Values from experiment

[experimental] FeC0.052 (Fm-3m, austenite, vs alpha-Fe at room temperature; Fe with C only in second shell (ordered-model fit), for Fe): isomer shift = 0.05 mm/s
[experimental] FeN0.098 (austenite (fcc), vs α-Fe at RT; Fe with no N neighbour; random-structure fit, for Fe): isomer shift = -0.1 mm/s
[experimental] Mn0.9Fe0.1Te2 (Pa-3, powder, pyrite, vs metallic iron at room temperature, for Fe, 75 K): isomer shift = 0.92 mm/s
[experimental] CuFeS2 (I-42d, powder, chalcopyrite, relative to alpha-Fe, for Fe, 80 K): isomer shift = 0.37 mm/s
[experimental] Si (vs alpha-Fe; dilute Fe impurity, substitutional Fe-defect complex, for Fe, 298 K): isomer shift = 0.15 mm/s
[experimental] Hg2Pt (199Hg, against 199Au(Pt) source, for Hg, 4.2 K): isomer shift = 0.1 mm/s
[experimental] Zn0.6Fe2.4O4 (powder, spinel, relative to alpha-Fe at room temperature, octahedral B site, magnetic component, for Fe, 298 K): isomer shift = 0.49 mm/s
[experimental] Sb2O3 (relative to 121SnO2; centre shift, including second-order Doppler term, for Sb, 78 K): isomer shift = -11 mm/s
[experimental] Rb2TeCl6 (against 125I/Cu, for Te, 80 K): isomer shift = 1.9 mm/s
[experimental] Fe80B20 (amorphous, average, relative to pure iron, for Fe, 298 K): isomer shift = 0.07 mm/s
[experimental] Pd (dilute Au impurity in host, extrapolated to zero Au content, relative to Au metal, for Au, 4.2 K): isomer shift = 2.4 mm/s
[experimental] Rh2MnGe (Fm-3m, L2_1 Heusler, relative to CaSnO3; 2 at% Sn substituted at Ge site, for Sn, 77 K): isomer shift = 1.4 mm/s